Reported measurements

Q: What unit cell has been measured for U3Si2 (P4/mbm, tetragonal)?
A: a = 7.315 Å, c = 3.895 Å.

Task: give the experimental result for Sr1.9Eu0.1FeMoO6 (Fm-3m, cubic double perovskite, 18.78% Fe/Mo antisite defects).
Answer: unit cell a = 7.885 Å

Q: What unit cell has been measured for Ca (Im-3m, β, bcc, above 443 C)?
A: a = 4.48 Å.

Q: What unit cell has been measured for SrEu2O4 (CaFe2O4 type)?
A: a = 10.133 Å, b = 12.081 Å, c = 3.498 Å.

Task: give the experimental result for Zr3Pb (Pm-3n, A15).
Answer: unit cell a = 5.66 Å

Q: What unit cell has been measured for Ba0.99Mg0.01Ti2O5 (polycrystal)?
A: a = 16.912 Å, b = 3.935 Å, c = 9.414 Å.

Task: give the experimental result for LaCo2B2 (I4/mmm, 298 K).
Answer: unit cell c = 10.215 Å

Q: What unit cell has been measured for GeSb4Te7 (Fm-3m, NaCl-type)?
A: a = 6.088 Å.

Q: What unit cell has been measured for BaSiN2 (orthorhombic Cmca)?
A: a = 5.604 Å, b = 11.366 Å, c = 7.6 Å.

Q: What unit cell has been measured for MnF2 (P42/mnm, rutile type)?
A: a = 4.88 Å, c = 3.32 Å.

Task: give the experimental result for V3O7.
Answer: unit cell a = 21.93 Å, b = 3.68 Å, c = 18.51 Å

Task: give the experimental result for CaGa2S4 (orthorhombic).
Answer: unit cell a = 20.09 Å, b = 20.09 Å, c = 12.11 Å

Task: give the experimental result for K4OBr2 (I4/mmm, anti-K2NiF4 type).
Answer: unit cell a = 5.145 Å, c = 16.527 Å

Q: What unit cell has been measured for KNO3 (aragonite)?
A: a = 6.45 Å, b = 5.43 Å, c = 9.17 Å.

Q: What unit cell has been measured for NaScSi2O6 (clinopyroxene)?
A: a = 9.844 Å, b = 9.044 Å, c = 5.354 Å.

Q: What unit cell has been measured for YFe2O4 (polycrystal, rhombohedral, stoichiometric, hexagonal axes, 290 K)?
A: a = 3.513 Å, c = 24.779 Å.

Task: give the experimental result for Ce3Fe0.5SnS7 (hexagonal).
Answer: unit cell a = 10.173 Å, c = 6.011 Å

Task: give the experimental result for AgZn (zeta).
Answer: unit cell a = 7.636 Å, c = 2.82 Å

Task: give the experimental result for ZnS (P63mc, wurtzite).
Answer: unit cell a = 3.84 Å, c = 6.28 Å

Q: What unit cell has been measured for SiO2 (P6222, high-temperature quartz, high-temperature phase, above 573 C)?
A: a = 5 Å, c = 5.46 Å.

Task: give the experimental result for Co(OH)1.5(NO3)0.5 (CdI2 type).
Answer: unit cell a = 3.17 Å, c = 6.95 Å

Q: What unit cell has been measured for CeZn (Pm-3m, CsCl type, 298 K)?
A: a = 3.696 Å.

Q: What unit cell has been measured for YBa2Cu3O6.98 (orthorhombic I)?
A: a = 3.817 Å.

Q: What unit cell has been measured for C60 (powder, fcc, 298 K)?
A: a = 14.11 Å.